When Si (n-type, with Mo) is measured, the Schottky barrier for electrons is 0.68 eV.